Values from experiment

Measurements on URu2Si2 (approximate) yield a superconducting temperature of 1.5 K.